Values from experiment

| formula | unit cell, experimental |
|---|---|
| LiInP2O7 (LiFeP2O7 type) | a = 7.084 Å, b = 8.436 Å, c = 4.908 Å |
| Mg12YZn (14H LPSO, precipitate phase in Mg-Zn-Zr-Y alloy) | c = 36.94 Å |
| BaAl2Fe10O19 (P63/mmc, powder, magnetoplumbite-type hexagonal, nominal composition) | a = 5.883 Å, c = 23.17 Å |
| PuNi3 (R-3m, PuNi3 type) | a = 5 Å, c = 24.35 Å |
| Ca2Al(OH)7 (double-layer, similar to C6, c is the layer spacing) | c = 5.66 Å |
| Tl1.2Ba2Cu0.7O4.8 (Tl1021, primitive tetragonal) | a = 3.869 Å, c = 9.694 Å |
| SrFe12O19 (P63/mmc, magnetoplumbite, 298 K) | a = 5.86 Å, c = 23.03 Å |
| BaCeO3 (tetragonal) | c = 8.804 Å |
| F (C34, below 45.6 K) | a = 5.5 Å, b = 3.28 Å, c = 7.28 Å |
| CrTe (P63/mmc, NiAs type) | a = 3.989 Å, c = 6.223 Å |
| Pb(Yb0.5Ta0.5)O3 (perovskite) | a = 4.13 Å |
| Sr2.04La0.96Mn2O7 (powder, n = 2 Ruddlesden-Popper, majority phase of biphasic sample, composition inferred from phase fractions, 298 K) | a = 3.875 Å, c = 19.998 Å |